Researchers measured AlSb (F-43m, zinc blende) and found that its hole mass is 0.5 m_e.
Researchers measured Hg0.839Cd0.161Te (density-of-states, heavy holes) and found that its hole mass is 0.35 m_e.
Researchers measured GaP (single value) and found that its hole mass is 0.6 m_e.
When Ge (Fd-3m, diamond, averaged, heavy holes) is measured, the hole mass is 0.34 m_e.